Experimental results

## PbTe
Measured results
temperature slope of the gap: 0.5 meV/K

## EuO (optical absorption edge, above 90 K; shift reverses below, optical absorption)
Measured results
temperature slope of the gap: -0.1 meV/K